Reported measurements

- Cu0.735Zn0.265 (for Cu, 1068 to 1163 K): activation energy of diffusion (lab-measured) 186.5 kJ/mol
- Cu (fcc, monovacancy term of two-exponential fit, for Cu): activation energy of diffusion (lab-measured) 200 kJ/mol
- Ag (lattice (grain interior) self-diffusion, for Ag): activation energy of diffusion (lab-measured) 193 kJ/mol
- Nb0.95Zr0.05 (chemical interdiffusion, for Nb, 1173 to 1873 K): activation energy of diffusion (lab-measured) 332.9 kJ/mol
- Ti (chemical diffusion, limit of 100% Ti, for Nb, 1273 to 1863 K): activation energy of diffusion (lab-measured) 167.6 kJ/mol
- V (for O): activation energy of diffusion (lab-measured) 121.46 kJ/mol
- Fe (Im-3m, polycrystal, α, paramagnetic, for P, 1078 to 1153 K): activation energy of diffusion (lab-measured) 271 kJ/mol
- Nb (Im-3m, bcc, for O): activation energy of diffusion (lab-measured) 109.5 kJ/mol
- Zr (polycrystal, chemical diffusion, 0-5 at.% Sn, for Sn, 1605 to 1970 K): activation energy of diffusion (lab-measured) 212 kJ/mol
- RbCl (for Cl, 870 to 970 K): activation energy of diffusion (lab-measured) 193 kJ/mol
- Co (for C, 723 to 1073 K): activation energy of diffusion (lab-measured) 149.3 kJ/mol
- Pd (deuterium, for D, 218 to 233 K): activation energy of diffusion (lab-measured) 19.88 kJ/mol